Reported measurements

| compound | static permittivity, measured |
|---|---|
| K2Zn(SO4)2(H2O)6 (second principal value, monoclinic crystal) | 6.4 |
| CaSO4(H2O)2 (gypsum, mean value for natural mineral) | 7 |